Reported measurements

composition	transition pressure (lab-measured) [GPa]
Zn0.76Be0.24Se (F-43m, zinc blende, to metallic rock salt, onset on loading)	23.8
MgSO4(H2O)7 (epsomite, first of three transitions, 298 K)	1.4
HgBr2 (III, to IV, 423 K)	3.6873
GaN (P63mc, wurtzite, to rock-salt)	52.2
InN (P63mc, wurtzite, to NaCl structure, onset on compression)	12.1
Pb (Fm-3m, fcc, to hcp, cold compression, approximate)	14
Cu2OSeO3 (high-pressure phase above 5.5 GPa, to a still lower-symmetry structure, second transition, approximate)	11
GaSb (β-Sn, to pseudo-hexagonal structure)	26.4